Laboratory data

Fe0.947O (wüstite, 298 K) | experimental | standard entropy 57 J/(mol K)
TlF (rhomb, 298 K) | experimental | standard entropy 96 J/(mol K)